Laboratory data

Measurements on Rb (Im-3m, bcc) yield a heat of fusion of 2.3 kJ/mol.
Measurements on N2 (β, hexagonal) yield a heat of fusion of 0.716 kJ/mol.